Laboratory data

Researchers measured Al (fcc) and found that its Debye temperature is 420 K.

Researchers measured Hf (calorimetric, 14.3 K) and found that its Debye temperature is 218 K.

Researchers measured Zn (from specific heat between half and 1.5 times theta, calorimetric) and found that its Debye temperature is 240 K.

When Li (Bloch-Grüneisen characteristic temperature from resistivity fit, resistivity) is measured, the Debye temperature is 363 K.

Researchers measured Cu2GeS3 (300 K) and found that its Debye temperature is 254 K.

When Tl (at T about half the Debye temperature, calorimetric) is measured, the Debye temperature is 90 K.

When Ag (Fm-3m, fcc) is measured, the Debye temperature is 223 K.

Researchers measured Ti (high-temperature value, from about a third of theta to theta, resistivity) and found that its Debye temperature is 342 K.

Researchers measured CuInTe2 (I-42d, chalcopyrite, 0 K value, calorimetric) and found that its Debye temperature is 195 K.

Researchers measured Pb (low-temperature limit, from T^3 specific heat, calorimetric) and found that its Debye temperature is 105 K.

Researchers measured Ho (value at 0 K, elastic) and found that its Debye temperature is 190 K.

Researchers measured Dy and found that its Debye temperature is 172 K.

When Be (fit to specific heat at temperatures near the Debye temperature, calorimetric) is measured, the Debye temperature is 900 K.

When Al (from elastic constants at ordinary temperatures, elastic) is measured, the Debye temperature is 413 K.

Researchers measured Hg2Br2 (tetragonal, Hill average of single-crystal constants, elastic, 298 K) and found that its Debye temperature is 96.2 K.

When Pd (limit at 0 K, calorimetric) is measured, the Debye temperature is 275 K.